Laboratory data

When ZrMn2Zn20 (Fd-3m, powder) is measured, the unit cell is a = 14.03 Å.
Researchers measured ThSiO4 (I41/amd, thorite (zircon type), 298 K) and found that its unit cell is a = 7.14 Å, c = 6.33 Å.